Measured properties

- NaAlSi3O8 (at 589 nm, albite, middle principal value): refractive index (experimental) 1.5331
- CaCO3 (aragonite, listed as extraordinary, least principal value): refractive index (experimental) 1.535
- U(PO4)(OH)(H2O)2.5 (at 589 nm, vyacheslavite, greatest principal value): refractive index (experimental) 1.73
- CaCO3 (R-3c, at 434 nm, calcite, along c): refractive index (experimental) 1.4943
- LiTaO3 (at 600 nm, along c): refractive index (experimental) 2.181
- CaAl2Si2O8 (at 589 nm, anorthite, natural, 98 mol% anorthite, middle principal value): refractive index (experimental) 1.5833
- CaHPO4 (P-1, at 589 nm, monetite, middle principal value): refractive index (experimental) 1.614
- Na2HAsO4(H2O)12 (at 589 nm, monoclinic): refractive index (experimental) 1.4496
- KAlSi3O8 (C2/m, at 589 nm, orthoclase, single value for birefringent mineral): refractive index (experimental) 1.523
- ZrO2 (film, at 550 nm, reactive ion plated, low substrate temperature): refractive index (experimental) 2.18
- AlSb (at 3000 nm): refractive index (experimental) 3.241
- Cu(UO2)2(SO4)2(OH)2(H2O)6 (at 589 nm, johannite, synthetic material, greatest principal value): refractive index (experimental) 1.625
- Ca4Al2Fe2O10 (at 589 nm, orthorhombic, greatest principal value): refractive index (experimental) 2.04
- KHg(SCN)3 (at 589 nm, middle principal value): refractive index (experimental) 1.82
- Na4ClSi9Al3O24 (I4/m, at 589 nm, marialite, along c): refractive index (experimental) 1.536
- SrCl2(H2O)2 (at 589 nm, middle principal value): refractive index (experimental) 1.5948
- H2O (at 687 nm, ice, along c): refractive index (experimental) 1.3077
- CaCO3 (R-3c, at 2100 nm, calcite, along c): refractive index (experimental) 1.4749
- Ca2Al2SiO7 (P-421m, at 589 nm, gehlenite, in the basal plane): refractive index (experimental) 1.669
- SrTiO3 (at 589.3 nm, 298 K): refractive index (experimental) 2.407
- LiH2PO3 (at 579 nm, middle principal value): refractive index (experimental) 1.541
- NiGaF5(H2O)7 (at 589 nm, single value): refractive index (experimental) 1.45
- Pb5(AsO4)3Cl (at 589 nm, mimetite, in the basal plane): refractive index (experimental) 2.15
- Mg3Si4O10(OH)2 (at 589 nm, talc, single value for biaxial mineral): refractive index (experimental) 1.59
- Al2SiO4F2 (at 589 nm, topaz, greatest principal value): refractive index (experimental) 1.6379
- SiO2 (at 200000 nm, quartz, in the basal plane): refractive index (experimental) 2.117
- Na2B4O7(H2O)10 (at 589 nm, borax, least principal value): refractive index (experimental) 1.4463
- CdIn2S4: refractive index (experimental) 2.55
- K6Sm4(SO4)9(H2O)8 (C2/c, at 488 nm, monoclinic, middle principal value, 298 K): refractive index (experimental) 1.564
- (ZrO2)0.8837(Gd2O3)0.1163: refractive index (experimental) 2.12
- LiNbO3 (at 589 nm, mean of highest and lowest indices): refractive index (experimental) 2.25
- Pb2Cu(AsO4)(CrO4)(OH) (P21/c, at 589 nm, fornacite, least principal value): refractive index (experimental) 2.14